{"formula": "HCaLaNb2TiO10 (powder, CsCa2Nb3O10 type)", "source": "lab-measured", "unit cell": "a = 3.855 Å, c = 14.41 Å"}
{"formula": "CaCO3 (aragonite)", "source": "lab-measured", "unit cell": "a = 4.961 Å, b = 7.97 Å, c = 5.742 Å"}
{"formula": "Li2IrSn (cubic)", "source": "lab-measured", "unit cell": "a = 6.24 Å"}
{"formula": "Na2ZnCl4(H2O)3 (hexagonal)", "source": "lab-measured", "unit cell": "a = 6.876 Å, c = 5.955 Å"}
{"formula": "K6Sn4(SO4)6Cl2 (P63, apatite)", "source": "lab-measured", "unit cell": "a = 10.23 Å"}
{"formula": "GdCo3H2 (R-3m, powder, PuNi3 type)", "source": "lab-measured", "unit cell": "a = 5.011 Å, c = 27.2 Å"}
{"formula": "Rb2Cu(SO4)2(H2O)6", "source": "lab-measured", "unit cell": "a = 9.267 Å, b = 12.366 Å, c = 6.228 Å"}
{"formula": "CaWO4 (tetragonal)", "source": "lab-measured", "unit cell": "a = 5.24 Å, c = 11.38 Å"}
{"formula": "Sr2Ni(NO2)6 (J1_1 type)", "source": "lab-measured", "unit cell": "a = 10.56 Å"}
{"formula": "CeB6 (cubic)", "source": "lab-measured", "unit cell": "a = 4.14 Å"}
{"formula": "NiP2 (NiP2 type, monoclinic)", "source": "lab-measured", "unit cell": "c = 6.072 Å"}
{"formula": "Pb4As2S6ICl (mutnovskite, orthorhombic)", "source": "lab-measured", "unit cell": "b = 6.673 Å"}
{"formula": "PbI2 (hexagonal)", "source": "lab-measured", "unit cell": "a = 4.549 Å"}
{"formula": "KMgCl3(H2O)6 (carnallite)", "source": "lab-measured", "unit cell": "a = 9.56 Å, b = 16.05 Å, c = 22.56 Å"}
{"formula": "Sr0.98Ba0.02SnO3 (powder, orthorhombic)", "source": "lab-measured", "unit cell": "a = 5.681 Å, b = 5.755 Å"}
{"formula": "(NH4)2Te4O9", "source": "lab-measured", "unit cell": "a = 7.98 Å, b = 18.45 Å, c = 7.926 Å"}